Reported measurements

By experiment, one obtains for GaSb (with InAs, GaSb's edge is higher, 300 K) a size of the valence band offset of 0.51 eV.
Measurements on ZnSe (with Si) yield a size of the valence band offset of 1.2 eV.